Experimental results

- AgCl (at 589 nm, chlorargyrite): refractive index (measured) 2.1
- PbNb4O11 (at 632.8 nm, greatest principal value): refractive index (measured) 2.3922
- LiAlSi2O6 (at 589 nm, spodumene, least principal value): refractive index (measured) 1.658
- TlBr (Pm-3m, at 589 nm, CsCl type): refractive index (measured) 2.418
- Ca8H2(PO4)6(H2O)5 (at 589 nm, octacalcium phosphate, triclinic, middle principal value): refractive index (measured) 1.583
- PbFe3(AsO4)(SO4)(OH)6 (R-3m, at 589 nm, beudantite, along c): refractive index (measured) 1.943
- KH2PO4 (I-42d, at 1014 nm, tetragonal, along c): refractive index (measured) 1.4604
- Cu2Ca2Si3O10(H2O)2 (at 589 nm, kinoite, middle principal value): refractive index (measured) 1.665